Reported measurements

[experimental] Gd3Fe5O12 (Ia-3d, garnet, absolute saturation moment): saturation moment per atom = 0.758 μB
[experimental] Ho (observed saturation moment): saturation moment per atom = 10.3 μB
[experimental] Th6Mn23H30: saturation moment per atom = 0.314 μB
[experimental] EuRu4Sb12 (filled skutterudite, printed per Eu): saturation moment per atom = 0.429 μB
[experimental] BaMn2Fe16O27 (W-type hexaferrite, 0 K): saturation moment per atom = 0.596 μB
[experimental] NiFe1.75Al0.25O4 (quenched from 1350 C, extrapolated to 0 K): saturation moment per atom = 0.227 μB
[experimental] Dy: saturation moment per atom = 10 μB
[experimental] EuO (from low-temperature saturation magnetisation): saturation moment per atom = 3.4 μB
[experimental] Sr1.8Eu0.2FeMoO6 (Fm-3m, cubic double perovskite, 23.09% Fe/Mo antisite defects, 5 K): saturation moment per atom = 0.192 μB
[experimental] Li0.5Fe1.75Ga0.75O4 (quenched from 900 °C, 78 K): saturation moment per atom = 0.386 μB
[experimental] Dy (α′, ferromagnetic moment near 0 K, easy axis, along a, 0 K): saturation moment per atom = 10.33 μB
[experimental] Fe (Im-3m, film, bcc, 5.7 monolayers on Ag(001), Cu/Au capped, 4 K): saturation moment per atom = 2.5 μB
[experimental] Gd3Fe5O12 (0 K): saturation moment per atom = 0.8 μB
[experimental] CoMnO3 (ilmenite, approximate, per formula unit): saturation moment per atom = 0.14 μB
[experimental] YFe10Si2 (I4/mmm, ThMn12 type, 293 K): saturation moment per atom = 1.004 μB
[experimental] MgFe2O4 (spinel, heat treatment gamma): saturation moment per atom = 0.201 μB
[experimental] Sr2FeMoO6 (film, double perovskite, film on SrTiO3, grown under Ar): saturation moment per atom = 0.4 μB
[experimental] Co2ZrSn (Heusler): saturation moment per atom = 0.453 μB
[experimental] Cr2Ge2Te6 (film, rhombohedral, 36 nm film, along c, 10 K): saturation moment per atom = 0.48 μB
[experimental] Ni2MnGa (ground-state moment): saturation moment per atom = 1.04 μB
[experimental] CoPt (tetragonal): saturation moment per atom = 1.18 μB
[experimental] NiMnSb (cubic, low temperature): saturation moment per atom = 1.31 μB
[experimental] Ni98Cr1C1: saturation moment per atom = 0.518 μB
[experimental] Ni50Mn20Fe5Ga25 (martensite, at 9 T, nominal composition, 10 K): saturation moment per atom = 0.99 μB
[experimental] SmFeNi3B (in 8 to 8.5 T, 4.2 K): saturation moment per atom = 0.333 μB
[experimental] Co2Cr0.6Fe0.4Al (film, Heusler, epitaxial film, low temperature): saturation moment per atom = 0.875 μB
[experimental] La0.875Ba0.125Mn0.875Ti0.125O3 (printed per Mn atom, 4.2 K): saturation moment per atom = 0.508 μB
[experimental] NiFe2O4 (Fd-3m, inverse spinel, approximate, low temperature): saturation moment per atom = 0.333 μB
[experimental] MnSb (P63/mmc, B8_1 (NiAs type), given as 2S per Mn, below Curie point): saturation moment per atom = 1.75 μB
[experimental] Co (extrapolated to 0 K, 0 K): saturation moment per atom = 1.716 μB
[experimental] Ni (absolute saturation, extrapolated to 0 K): saturation moment per atom = 0.61 μB
[experimental] La(Fe0.65Al0.35)13 (4.2 K): saturation moment per atom = 0.815 μB